Experimental results

RhBi2 (β, metastable phase) | lab-measured | unit cell a = 16.2 Å, b = 7 Å, c = 10.5 Å
Ca9Na0.5(PO4)4.5(CO3)1.5(OH)2 (P63/m, apatite) | lab-measured | unit cell a = 9.389 Å, c = 6.902 Å
CeCuSn (P63/mmc, CaIn2 type) | lab-measured | unit cell a = 4.57 Å, c = 7.903 Å
ZnIn2Te4 (chalcopyrite type) | lab-measured | unit cell a = 6.11 Å, c = 12.22 Å
PbBi2S4 (galenobismutite) | lab-measured | unit cell a = 11.79 Å
YNi2B2C (body-centered tetragonal) | lab-measured | unit cell a = 3.53 Å, c = 10.57 Å
LaNi4B (298 K) | lab-measured | unit cell a = 5.121 Å, c = 6.995 Å
CsNiF3 | lab-measured | unit cell a = 6.21 Å
FeCoNb (P63/mmc, powder, C14) | lab-measured | unit cell a = 4.821 Å, c = 7.843 Å
Mn0.806Ca0.194SiO3 (rhodonite) | lab-measured | unit cell a = 6.68 Å, b = 7.66 Å, c = 12.2 Å
La3Al (P63/mmc, hexagonal, CdMg3 type) | lab-measured | unit cell a = 7.195 Å, c = 5.503 Å
NdTe2 (P4/nmm, Cu2Sb type) | lab-measured | unit cell a = 4.377 Å, c = 9.06 Å
Pb6Sb14S27 (P63, zinckenite) | lab-measured | unit cell a = 22.148 Å
Ti2N (I41/amd, delta', ThSi2 type, composition about 38 at.% N, 298 K) | lab-measured | unit cell a = 4.198 Å, c = 8.591 Å
Sr2GdBiO6 (double perovskite) | lab-measured | unit cell a = 5.913 Å, b = 6.029 Å, c = 8.439 Å
FeSi (P213, cubic FeSi-type) | lab-measured | unit cell a = 4.485 Å
CeRu2Ge2 (I4/mmm, CeAl2Ga2 type) | lab-measured | unit cell a = 4.27 Å, c = 10.088 Å
Pu5Si3 (tetragonal) | lab-measured | unit cell a = 11.403 Å, c = 5.448 Å
PdSnTe (orthorhombic) | lab-measured | unit cell a = 6.497 Å, b = 6.477 Å, c = 6.47 Å
LaNi12B6 (CeNi12B6 type) | lab-measured | unit cell a = 9.598 Å, b = 7.414 Å, c = 11.075 Å
Ba2NaReO6 (Fm-3m, ordered perovskite) | lab-measured | unit cell a = 8.278 Å
Na2H2P2O7 | lab-measured | unit cell a = 27.49 Å, b = 12.35 Å, c = 6.856 Å
SrFe10.4Co0.8Ti0.8O19 (P63/mmc, powder, M-type hexaferrite) | lab-measured | unit cell a = 5.883 Å, c = 23.023 Å
CuAu (h1, orthorhombic long-period superstructure) | lab-measured | unit cell a = 3.962 Å, b = 39.74 Å, c = 3.69 Å
PbPr3C (Pm-3m, cubic antiperovskite) | lab-measured | unit cell a = 5.07 Å
Ni0.5Zn0.5Fe2O4 | lab-measured | unit cell a = 8.39 Å
MnO (Fm-3m, NaCl type (B1), 117 K) | lab-measured | unit cell a = 4.426 Å
Li2CO3 | lab-measured | unit cell a = 8.39 Å, b = 5 Å, c = 6.21 Å
AgGaGe4Se10 (orthorhombic) | lab-measured | unit cell a = 12.43 Å, b = 23.804 Å, c = 7.146 Å
Cs2ZnCl4 | lab-measured | unit cell a = 9.737 Å, b = 7.392 Å, c = 12.972 Å
NbO2 (tetragonal) | lab-measured | unit cell c = 5.985 Å
Cd14P14Pt72 (P4/mmm, powder, TlAsPd5 type) | lab-measured | unit cell a = 3.922 Å, c = 6.783 Å